Reported measurements

formula & method & density [g/cm³] \\
\hline
SiO2 (deca-dodecasil 3R, guest-free microporous framework) & experiment & 1.76 \\
Tm2S3 (Pnma, III, Sb2S3 type, directly measured density) & experiment & 6.83 \\
RhAsSe (pyrite type, 298 K) & experiment & 8.16 \\
YB4 (P4/mbm, UB4 type) & experiment & 4.32 \\
Ca2BeSi2O7 (P-421m, gugiaite) & experiment & 3.113 \\
KNO3 (orthorhombic, 298 K) & experiment & 2.11 \\
NdSBr (P21/c, monoclinic) & experiment & 5.1 \\
Al2O3 (R-3c, corundum, sapphire, specific gravity) & experiment & 4.06 \\
FeS2 (Pa-3, pyrite, 300 K) & experiment & 5.0116 \\
TiO (cubic) & experiment & 4.93 \\
VBe12 & experiment & 2.35 \\
CoSi2 (cubic) & experiment & 4.94 \\
Mn & experiment & 7.517 \\
Ac (given as specific gravity) & experiment & 10.07 \\
UO2(IO3)2(H2O) (β, 291 K) & experiment & 5.052 \\
Ca5(PO4)3(OH) (apatite) & experiment & 3.1 \\
Ag5.6Hg1.2GeSe6 (γ, orthorhombic, calculated from X-ray cell) & experiment & 7.172 \\
NH4CaPO4(H2O)7 (monoclinic) & experiment & 1.561 \\
SrCO3 (strontianite) & experiment & 3.76 \\
Sb (293 K) & experiment & 6.8 \\
Fe2(AsO4)(SO4)(OH)(H2O)5 (P21/c, sarmientite, calculated from X-ray cell) & experiment & 2.58 \\
B (crystalline boron) & experiment & 2.3 \\
BaTiSi3O9 (benitoite, 298 K) & experiment & 3.65 \\
Cr2O3 (theoretical (fully dense)) & experiment & 5.22 \\
Al2O3 (ruby, specific gravity, Cr-containing gem) & experiment & 4 \\
Cr7C3 (P63mc, Cr7C3 type, hexagonal) & experiment & 6.97 \\
Cu0.66P8Ti11.34 (Pbam, orthorhombic, X-ray density) & experiment & 4.6 \\
Gd2C3 & experiment & 8.02 \\
BaFe8(AsO4)6(OH)8(H2O)14 (barium pharmacosiderite, tetragonal, measured specific gravity) & experiment & 3 \\
MgSO4(H2O)5 (P-1, pentahydrite, X-ray density) & experiment & 1.93 \\
Ir (near STP) & experiment & 22.562 \\
Ca (293 K) & experiment & 1.56 \\